As measured, Mn0.15Zn0.85Fe2O4 (Fd-3m, powder, spinel, nanocrystalline, nominal composition, secondary Fe2O3 phase present) is found to have a unit cell of a = 8.43 Å. As measured, Ni1.91Mn1.29Ga0.8 (austenite, cubic Heusler, 363 K) is found to have a unit cell of a = 5.84 Å. NbN (fcc metal lattice, 298 K) was studied experimentally, and its unit cell equals a = 4.39 Å. As measured, CaCO3 (P63/mmc, vaterite, proposed larger hexagonal cell, P6_3/mmc) is found to have a unit cell of a = 7.15 Å. K2PO3F was studied experimentally, and its unit cell equals a = 7.55 Å, b = 5.95 Å, c = 10.17 Å. CuPtAsS2 (daomanite) was studied experimentally, and its unit cell equals a = 5.88 Å, b = 15.79 Å, c = 3.76 Å. As measured, Fe3N (P6322, ε) is found to have a unit cell of a = 4.68 Å, c = 4.37 Å. NaAlSiO4 (high nepheline, orthorhombic) was studied experimentally, and its unit cell equals a = 10.2 Å, b = 17.6 Å, c = 8.5 Å. As measured, W2B (tetragonal) is found to have a unit cell of a = 5.56 Å. AlFe24O6(PO4)17(OH)12(H2O)75 (cacoxenite, hexagonal) was studied experimentally, and its unit cell equals a = 27.56 Å. As measured, (NH4)2Ca(PO3(OH))2(H2O) (mundrabillaite) is found to have a unit cell of a = 8.64 Å, b = 8.18 Å, c = 6.41 Å. As measured, Ca2Al4Si4O15(OH)2(H2O)4 (partheite) is found to have a unit cell of b = 8.78 Å. Na0.46Bi0.46Ca0.08Ti0.92Hf0.08O3 (P4bm, ceramic, tetragonal perovskite P4bm, nominal composition, coexisting with R3c phase, 298 K) was studied experimentally, and its unit cell equals a = 5.5 Å, c = 3.89 Å. As measured, KCaAl3Si3O12(H2O)5 (willhendersonite, triclinic cell, Mayen sample) is found to have a unit cell of c = 9.52 Å. As measured, In (I4/mmm, A6, 293 K) is found to have a unit cell of a = 4.59 Å. As measured, Al10Cu2La (I4/mmm, tetragonal) is found to have a unit cell of a = 8.8 Å, c = 5.17 Å. K2TbO3 (α, cubic) was studied experimentally, and its unit cell equals a = 5.11 Å. Mn3Ge (I4/mmm, film, D0_22, sputtered film on Cr (001)) was studied experimentally, and its unit cell equals a = 3.8 Å, c = 7.22 Å. As measured, Pd3Sn (Pm-3m, ordered Cu3Au type) is found to have a unit cell of a = 3.98 Å. As measured, NiBr2(H2O)2 (monoclinic) is found to have a unit cell of a = 7.21 Å, b = 7.23 Å, c = 9.17 Å. La0.667Ca0.333Mn0.9Fe0.1O3 (powder, orthorhombic perovskite) was studied experimentally, and its unit cell equals a = 5.46 Å, b = 7.71 Å, c = 5.47 Å. CaMg(CO3)2 (dolomite) was studied experimentally, and its unit cell equals a = 4.81 Å, c = 16 Å. As measured, Ag0.03Cd0.97 (hP2) is found to have a unit cell of a = 2.99 Å, c = 5.53 Å. Co2FeGe (298 K) was studied experimentally, and its unit cell equals a = 5.74 Å.